The accepted value for the band gap of Fe2SiS4 is 1.54 eV.

For Ba2In2Si3O10S, E_g = 4.64 eV.